Reported measurements

In the laboratory, C (Fd-3m, film, diamond, polycrystalline, microwave plasma CVD, 100 um thick) shows a thermal conductivity of 1500 W/(m K).
In the laboratory, CaF2 (Fm-3m, fluorite, 273 K) shows a thermal conductivity of 10.5 W/(m K).
According to lab measurements, Bi2Te3 (rhombohedral, approximate value, along c) has a thermal conductivity of 0.7 W/(m K).
In the laboratory, Al2O3 (ceramic, 99.6% pure alumina) shows a thermal conductivity of 27 W/(m K).
In the laboratory, Zr0.92Y0.16O2.08 (Fm-3m, ceramic, cubic, fully stabilised zirconia, typical value) shows a thermal conductivity of 2 W/(m K).
In the laboratory, LiYF4 (I41/a, scheelite, 300 K) shows a thermal conductivity of 6 W/(m K).
According to lab measurements, Sc2O3 (ceramic, 298 K) has a thermal conductivity of 12.4 W/(m K).
In the laboratory, Sb (polycrystal, cast electrolytic, 373 K) shows a thermal conductivity of 21.5 W/(m K).
In the laboratory, CdGeAs2 (I-42d, chalcopyrite) shows a thermal conductivity of 4 W/(m K).
In the laboratory, S (rhombic, 293.15 K) shows a thermal conductivity of 0.267 W/(m K).
In the laboratory, CaCO3 (in the basal plane, 273 K) shows a thermal conductivity of 4.3 W/(m K).
According to lab measurements, C (amorphous, vitreous (glassy) carbon, as carbonized, density 1.54 g/cm3 with closed nanopores, 298 K) has a thermal conductivity of 4.6 W/(m K).
According to lab measurements, GaAs (high-resistivity) has a thermal conductivity of 46 W/(m K).
In the laboratory, LiF (typical, depends on purity and specimen size, 0.6 K) shows a thermal conductivity of 2 W/(m K).
According to lab measurements, Mo (298 K) has a thermal conductivity of 138.1 W/(m K).
According to lab measurements, SiO2 (quartz, 773 K) has a thermal conductivity of 3.5 W/(m K).
According to lab measurements, InP (2e+16 carriers per cm³, n-type, carriers at 77 K, 80 K) has a thermal conductivity of 470 W/(m K).
According to lab measurements, Ni0.76Al0.24 (Pm-3m, L1_2, smoothed values, 1000 K) has a thermal conductivity of 32.7 W/(m K).
According to lab measurements, SiC (amorphous, film) has a thermal conductivity of 0.35 W/(m K).
According to lab measurements, KCl (Fm-3m, 250 K) has a thermal conductivity of 8.5 W/(m K).
In the laboratory, C (Fd-3m, diamond, CVD-grown wafer, 273 K) shows a thermal conductivity of 2200 W/(m K).
According to lab measurements, Al2O3 (ceramic, sintered, 150 K) has a thermal conductivity of 93 W/(m K).
According to lab measurements, Cu (200 K) has a thermal conductivity of 413 W/(m K).
In the laboratory, Re (373 K) shows a thermal conductivity of 48 W/(m K).